composition & method & cohesive energy [eV per atom] \\
\hline
Nb (bcc, sublimation enthalpy, 298 K) & experiment & 7.5 \\